Experiment gives GaAs (acceptor, As site, for Si) a defect level above the valence band of 34.8 meV.

Experiment gives ZnO (deep acceptor, Zn site, for Li) a defect level above the valence band of 800 meV.

Experiment gives SiC (R3m, 15R, acceptor, second hexagonal site, for Al) a defect level above the valence band of 221 meV.

Experiment gives ZnO (acceptor, P-doped nanowires, from fit to free-electron-to-acceptor emission peak versus temperature, for P) a defect level above the valence band of 122 meV.

Experiments find that InSb (shallow acceptor, approximate, for Ge) has a defect level above the valence band of 9 meV.

Experiments find that GaN (film, cubic, shallow acceptor, C on N site, for C) has a defect level above the valence band of 215 meV.

Experiment gives ZnSe (acceptor, ion-implanted, for Na) a defect level above the valence band of 100 meV.

Experiment gives ZnO (acceptor, approximate, for Au) a defect level above the valence band of 450 meV.